composition & method & vacancy migration energy [eV] \\
\hline
PbCl2 (for Cl) & experiment & 0.3 \\
NaCl (cation vacancy, for Na) & experiment & 0.74 \\
Mo (bcc) & experiment & 1.35 \\
Si (doubly negative vacancy, n-type float-zone, 70.5 to 87.2 K) & experiment & 0.18 \\
Cu (stage III recovery, quenched-in vacancies) & experiment & 0.72 \\
Fe (Fm-3m, fcc) & experiment & 1.26 \\
ZnSe (for Zn) & experiment & 1.25 \\
KBr (doped material, for Br) & experiment & 0.92 \\
NaCl (approximate, anion vacancy migration enthalpy, for Cl) & experiment & 0.86 \\
Cu & experiment & 0.7 \\
NaCl (anion diffusion activation energy minus half the Schottky energy, for Cl) & experiment & 1.3 \\
LiF (anion vacancy motion enthalpy, for F) & experiment & 0.7 \\